Experimental results

compound	density (lab-measured) [g/cm³]
Ni2Si (θ, hexagonal)	7.88
UO2(OH)2(H2O) (schoepite)	4.8
Al2O3 (polycrystal, α, slurry-spun continuous fiber, >99% alumina)	3.95
Cu5FeS4 (metastable bornite (cubic), 298 K)	5.091
Cu2FeSnS4 (I-42m, stannite, calculated from X-ray cell)	4.437
Cs2MnGe3Se8 (orthorhombic, calculated from X-ray cell)	4.53
CuCo2S4 (Fd-3m, carrollite (spinel))	4.65
H2O (hexagonal ice, X-ray density, 200 K)	0.927
Al2O3 (γ, listed as specific gravity)	3.4
C (Fd-3m, diamond, specific gravity of natural mineral)	3.5
FeSi2 (β, 300 K)	4.93
MnSiO3 (293 K)	3.6
CaCO3 (aragonite, specific gravity, rounded)	2.9
PbS (galena, specific gravity, rounded)	7.6
NaCaB5O9(H2O)8 (ulexite, triclinic)	1.95
AmCl3 (hexagonal, 298 K)	5.87
CaHPO4 (P-1, monetite, measured specific gravity)	2.929
NaNO3	2.267
TiSi2 (Fddd, orthorhombic)	3.9
Na4P2O7(H2O)10 (288 to 298 K)	1.82
FeB	6.706
BPO4	2.81
Ca2Al(PO4)2(OH) (P21/m, bearthite)	3.25
Cr2Ge2Te6 (trigonal, calculated from X-ray cell, 293 K)	6.091